C (graphite, 313 K) was studied experimentally, and its linear thermal expansion coefficient equals 7.86 10⁻⁶/K. LiB3O5 (along b, 273 K) was studied experimentally, and its linear thermal expansion coefficient equals 33.7 10⁻⁶/K. Al2O3 (R-3c, sapphire, substrate under α-Ga2O3 film, heated from room temperature, along c) was studied experimentally, and its linear thermal expansion coefficient equals 8.6 10⁻⁶/K. WO3 (P4/nmm, tetragonal, along a, 1043 to 1223 K) was studied experimentally, and its linear thermal expansion coefficient equals 23.3 10⁻⁶/K.